Reported measurements

Fe (solid at melting point, 1811 K) | experimental | thermal conductivity 34 W/(m K)
SiO2 (quartz, in the basal plane, 600 K) | experimental | thermal conductivity 3.4 W/(m K)
Sn | experimental | thermal conductivity 64.48 W/(m K)
Ta (173 K) | experimental | thermal conductivity 57.96 W/(m K)
Si3N4 (ceramic, sintered with rare-earth and alkaline-earth oxide additives) | experimental | thermal conductivity 135 W/(m K)
Al2O3 (ceramic, 99% Al2O3, 298 K) | experimental | thermal conductivity 35 W/(m K)
CaCO3 (R-3c, calcite, in the basal plane, 373 K) | experimental | thermal conductivity 3.6 W/(m K)
ZrO2 (ceramic) | experimental | thermal conductivity 2.7 W/(m K)
Mo (highest-purity specimen, 600 K) | experimental | thermal conductivity 126 W/(m K)
Eu (from smoothed fit to data, 123 K) | experimental | thermal conductivity 18.033 W/(m K)
Sb (along c, 298 K) | experimental | thermal conductivity 24 W/(m K)
KGd(WO4)2 (C2/c, undoped, along g) | experimental | thermal conductivity 3.5 W/(m K)
N2 (solid, 30 K) | experimental | thermal conductivity 0.28 W/(m K)
Au (99.999%, annealed, 200 K) | experimental | thermal conductivity 310 W/(m K)
Se (in the basal plane, 373.2 K) | experimental | thermal conductivity 1.4 W/(m K)
Ta (293 K) | experimental | thermal conductivity 63 W/(m K)